In the laboratory, Cu (at 405 nm, bulk) shows a refractive index of 1.0769.